Reported measurements

According to lab measurements, Fe0.361Ni0.639 (for Fe, 1173 to 1473 K) has an activation energy of diffusion of 272.1 kJ/mol. In the laboratory, Al (for Zn, 678 to 927 K) shows an activation energy of diffusion of 129.5 kJ/mol. In the laboratory, Ni (polycrystal, paramagnetic region, for Ni, 973 to 1463 K) shows an activation energy of diffusion of 285.1 kJ/mol. According to lab measurements, Ti (interstitial H, Ti-0.15% H, for H, 273 K) has an activation energy of diffusion of 62.8 kJ/mol. According to lab measurements, InP (for Cu, 900 to 1200 K) has an activation energy of diffusion of 66.5 kJ/mol. According to lab measurements, Ti (α, for C, 1009 to 1108 K) has an activation energy of diffusion of 182.3 kJ/mol. According to lab measurements, Ag0.953Sn0.047 (for Ag, 893 to 1073 K) has an activation energy of diffusion of 157 kJ/mol. In the laboratory, Tl (for Tl) shows an activation energy of diffusion of 83.74 kJ/mol. According to lab measurements, CsCl (for Cl) has an activation energy of diffusion of 130 kJ/mol. In the laboratory, Ne (fcc, for Ne) shows an activation energy of diffusion of 3.96 kJ/mol. According to lab measurements, YBa2Cu3O7 (lattice diffusion, approximate value, for Cu) has an activation energy of diffusion of 260 kJ/mol. According to lab measurements, KCl (for Cd, 620 to 770 K) has an activation energy of diffusion of 52.5 kJ/mol. According to lab measurements, Fe (Fm-3m, γ, extrapolated to zero carbon concentration, for C) has an activation energy of diffusion of 147.81 kJ/mol. In the laboratory, Al2O3 (for O, 1773 to 2053 K) shows an activation energy of diffusion of 635.5 kJ/mol. According to lab measurements, U (polycrystal, γ, for Fe, 1059 to 1263 K) has an activation energy of diffusion of 50.3 kJ/mol. In the laboratory, Pu (δ, chemical diffusion, 3-7.9 at% Ga, for Ga, 623 to 790 K) shows an activation energy of diffusion of 156.7 kJ/mol. In the laboratory, MgO (for Ba, 1501 to 1695 K) shows an activation energy of diffusion of 319.9 kJ/mol. In the laboratory, Ge (Fd-3m, diamond, representative literature value, for Ge) shows an activation energy of diffusion of 290 kJ/mol. In the laboratory, Ti (α, chemical diffusion, for N, 1173 to 1843 K) shows an activation energy of diffusion of 189.8 kJ/mol. In the laboratory, NaCl (for Ag, 850 to 1000 K) shows an activation energy of diffusion of 192 kJ/mol. According to lab measurements, V (for H, 143 to 573 K) has an activation energy of diffusion of 4.34 kJ/mol. According to lab measurements, SiO2 (for H2, 773 K) has an activation energy of diffusion of 42.7 kJ/mol. In the laboratory, Cu (polycrystal, for Sn, 1018 to 1355 K) shows an activation energy of diffusion of 184.4 kJ/mol. According to lab measurements, CaAl2Si2O8 (anorthite, nominally dry, for O) has an activation energy of diffusion of 199 kJ/mol. In the laboratory, TiAl (P4/mmm, L1_0, for Ga) shows an activation energy of diffusion of 293 kJ/mol. In the laboratory, Fe (for Cr, 1048 to 1148 K) shows an activation energy of diffusion of 240.7 kJ/mol. In the laboratory, Al0.49Co0.51 (polycrystal, for Co, 1373 to 1573 K) shows an activation energy of diffusion of 427.1 kJ/mol. According to lab measurements, Ni (below 631 K, for H) has an activation energy of diffusion of 40.3 kJ/mol. In the laboratory, Mo0.23Ni0.77 (polycrystal, for Ni, 1373 to 1573 K) shows an activation energy of diffusion of 198.5 kJ/mol. According to lab measurements, Al0.972Zn0.028 (polycrystal, for Zn, 613 to 893 K) has an activation energy of diffusion of 117.1 kJ/mol. In the laboratory, Al (fcc, for Mg) shows an activation energy of diffusion of 130 kJ/mol. In the laboratory, Co0.9Fe0.1 (fcc, interdiffusion, for Co-Fe, 1273 to 1673 K) shows an activation energy of diffusion of 219 kJ/mol.